Values from experiment

As measured, Pb (polycrystal, for Ag, 473 to 583 K) is found to have an activation energy of diffusion of 14 kcal/mol.

Ti (polycrystal, β, first of two listed Arrhenius terms, for Ti, 1173 to 1813 K) was studied experimentally, and its activation energy of diffusion equals 31 kcal/mol.

As measured, Ti (polycrystal, β, lower-energy term of two listed, for Cr, 1223 to 1873 K) is found to have an activation energy of diffusion of 35 kcal/mol.

As measured, Fe0.865Al0.135 (polycrystal, for Co) is found to have an activation energy of diffusion of 58 kcal/mol.

Ti (α, chemical diffusion, 0.14 at.% C to solubility limit, for C, 1009 to 1108 K) was studied experimentally, and its activation energy of diffusion equals 44 kcal/mol.

As measured, Zr (P63/mmc, α, for D) is found to have an activation energy of diffusion of 11 kcal/mol.

As measured, Mo0.111Ti0.889 (intrinsic diffusion coefficient, for Mo) is found to have an activation energy of diffusion of 49 kcal/mol.

As measured, NaAlSi3O8 (albite, Ab 98.6 composition, for O, 673 to 1073 K) is found to have an activation energy of diffusion of 26 kcal/mol.

As measured, Ta (polycrystal, for C, 1473 to 1873 K) is found to have an activation energy of diffusion of 43 kcal/mol.

Fe0.999988Pb0.000012 (for Fe, 1023 to 1163 K) was studied experimentally, and its activation energy of diffusion equals 64 kcal/mol.

As measured, Fe0.8959Si0.1041 (for Si) is found to have an activation energy of diffusion of 51 kcal/mol.

Ag (bulk self-diffusion, for Ag) was studied experimentally, and its activation energy of diffusion equals 44 kcal/mol.

As measured, W (for Mo, 2273 to 2673 K) is found to have an activation energy of diffusion of 121 kcal/mol.

As measured, Cu (chemical diffusion, at 0 at% Si, for Si, 973 to 1073 K) is found to have an activation energy of diffusion of 40 kcal/mol.

As measured, Ti (Im-3m, β, for Ni, 1673 to 1923 K) is found to have an activation energy of diffusion of 38 kcal/mol.

As measured, Al (Fm-3m, fcc, 0.70 at.% Si, for Si) is found to have an activation energy of diffusion of 32 kcal/mol.

As measured, Fe3O4 (magnetite, self-diffusion, for Fe, 1023 to 1273 K) is found to have an activation energy of diffusion of 55 kcal/mol.

As measured, Li (polycrystal, for Cd, 353 to 447 K) is found to have an activation energy of diffusion of 16 kcal/mol.

As measured, Cr0.1260Fe0.8740 (polycrystal, α, paramagnetic, for Fe) is found to have an activation energy of diffusion of 58 kcal/mol.

As measured, Zr (α, chemical diffusion, for H, 723 to 973 K) is found to have an activation energy of diffusion of 9.5 kcal/mol.

As measured, Pr (polycrystal, β, for Pr, 1073 to 1173 K) is found to have an activation energy of diffusion of 29 kcal/mol.

As measured, KAlSi2O6 (leucite, anhydrous, for O, 1273 to 1573 K) is found to have an activation energy of diffusion of 14 kcal/mol.

As measured, Fe (γ, best fit to combined results, for Fe, 1323 to 1673 K) is found to have an activation energy of diffusion of 68 kcal/mol.

As measured, NaCl (Fm-3m, halite, for Cl, 773 to 1023 K) is found to have an activation energy of diffusion of 49 kcal/mol.

As measured, Ag0.833In0.167 (for Ag, 849 to 1001 K) is found to have an activation energy of diffusion of 36 kcal/mol.

CaO (polycrystal, for Ca, 1173 to 1673 K) was studied experimentally, and its activation energy of diffusion equals 81 kcal/mol.

As measured, Pr (Im-3m, polycrystal, bcc, for Au, 1073 to 1183 K) is found to have an activation energy of diffusion of 20 kcal/mol.

As measured, Fe0.7365Ni0.241Nb0.0225 (for Fe, 1273 to 1473 K) is found to have an activation energy of diffusion of 96 kcal/mol.

As measured, U (polycrystal, γ, for U, 1073 to 1343 K) is found to have an activation energy of diffusion of 28 kcal/mol.

As measured, Ni (1 at% W, for W) is found to have an activation energy of diffusion of 77 kcal/mol.

As measured, Ti (Im-3m, bcc, commercial Ti, purity 99.2%, for Cr, 1253 to 1451 K) is found to have an activation energy of diffusion of 35 kcal/mol.

CaAl4Si2O10(OH)2 (margarite, for Ar) was studied experimentally, and its activation energy of diffusion equals 54 kcal/mol.